For Na₂ZnGe₂Se₆, the band gap is around 2.36 eV. Take the band gap of sodium molybdate (Na₂MoO₄) to be approximately 4.57 eV. For Na₈Sn₂(Ge₂S₆)₂, the band gap is 2.06 eV. Another example is sodium iridate (Na₂IrO₃), with a band gap of around 0.42 eV.